Experimental results

PbZr0.53Ti0.47O3 (film, perovskite, 0.25 um sol-gel film on Pt, 111 preferred orientation, dissipation factor 0.17) | experimental | static permittivity 800
Sr0.92Gd0.053Bi4Ti4O15 (ceramic, at 1 kHz) | experimental | static permittivity 145
MgWO4 (tensor component 22, at 5-500 kHz, along b, 298 K) | experimental | static permittivity 18
CdS (along c, 300 K) | experimental | static permittivity 10.2
ZnO (zincite, clamped, in the basal plane) | experimental | static permittivity 8.33
Bi12GeO20 (I23, clamped (constant strain), 300 K) | experimental | static permittivity 38
Al2O3 (commercial alumina, microwave, about 1 GHz) | experimental | static permittivity 10.2
Al2SiO4F2 (topaz, colourless natural crystal, cleavage plate, along c) | experimental | static permittivity 6.56
LiNbO3 (constant stress (unclamped), along c) | experimental | static permittivity 28.7
CeO2 | experimental | static permittivity 21
Mg4Ta2O9 (ceramic, sintered at 1450 C) | experimental | static permittivity 11.5
BaLa4Ti4O15 (ceramic, at microwave frequencies) | experimental | static permittivity 46
Sr0.25Ba0.75Nb2O6 (tetragonal, along c, 298 K) | experimental | static permittivity 118
Si3N4 (amorphous, film, typical value, stoichiometric) | experimental | static permittivity 7.5
CsH3(SeO3)2 (triclinic, along a, 298 K) | experimental | static permittivity 80
Pb(Mg0.2333Nb0.4667Ti0.3)O3 (pseudo-tetragonal (4mm), poled along [001], clamped, along a) | experimental | static permittivity 3307
Y2O3 (at 1 MHz, 293 K) | experimental | static permittivity 11
K0.5Na0.5NbO3 (ceramic) | experimental | static permittivity 470
ZnO (constant strain (clamped), along c) | experimental | static permittivity 8.84
TiO2 (P42/mnm, polycrystal, rutile, randomly oriented crystals) | experimental | static permittivity 114
NiWO4 (tensor component 22, 5-500 kHz, along b, 298 K) | experimental | static permittivity 13.6
GdTiNbO6 (Pbcn, ceramic, euxenite, at microwave frequency) | experimental | static permittivity 20
BaTiO3 (4mm, clamped, along c) | experimental | static permittivity 56
Bi0.2Ba0.4Sr0.4Fe0.2Ti0.8O3 (film, cubic perovskite, at 1 MHz, (111) oriented film on Pt, along [111], 298 K) | experimental | static permittivity 920